Values from experiment

Measurements on MgFe2O4 (cubic ferrite, 293 K) yield a magnetic anisotropy constant of -0.0025 MJ/m³.

By experiment, one obtains for Mn5Ge3 (P63/mcm, D8_8, 298 K) a magnetic anisotropy constant of 0.12 MJ/m³.

Measurements on Fe0.25Co0.25Ni0.5 (653 K) yield a magnetic anisotropy constant of -0.0003 MJ/m³.

Measurements on Co (P63/mmc, hcp, bulk, uniaxial Ku) yield a magnetic anisotropy constant of 0.4 MJ/m³.

By experiment, one obtains for Li0.5Fe2.5O4 (spinel, varies with cation ordering) a magnetic anisotropy constant of -0.0083 MJ/m³.

By experiment, one obtains for Fe0.35Ni0.65 (fcc, K1; nominal composition, 423 K) a magnetic anisotropy constant of 0.0013 MJ/m³.

By experiment, one obtains for Gd3Fe5O12 (Ia-3d, garnet, K1, 80 K) a magnetic anisotropy constant of -0.0044 MJ/m³.

Measurements on SrFe12O19 (P63/mmc, magnetoplumbite, easy axis along c) yield a magnetic anisotropy constant of 0.35 MJ/m³.

Measurements on Ni2MnGa (martensite) yield a magnetic anisotropy constant of 0.12 MJ/m³.

By experiment, one obtains for Fe0.938Si0.062 (3.2 wt% Si, 298 K) a magnetic anisotropy constant of 0.036 MJ/m³.

Measurements on La0.70Sr0.30MnO3 (rhombohedral) yield a magnetic anisotropy constant of -0.002 MJ/m³.

Measurements on PbFe12O19 (P63/mmc, magnetoplumbite (M-type), 298 K) yield a magnetic anisotropy constant of 0.32 MJ/m³.

Measurements on Co (P63/mmc, hcp, uniaxial Ku) yield a magnetic anisotropy constant of 0.45 MJ/m³.

Measurements on Co3Pt (298 K) yield a magnetic anisotropy constant of 2 MJ/m³.

By experiment, one obtains for Gd2Co17 (uniaxial K1) a magnetic anisotropy constant of -0.5 MJ/m³.

By experiment, one obtains for Gd (P63/mmc, hcp, 0 K) a magnetic anisotropy constant of -0.075 MJ/m³.

By experiment, one obtains for SrFe12O19 (Ku1, uniaxial, 298 K) a magnetic anisotropy constant of 0.36 MJ/m³.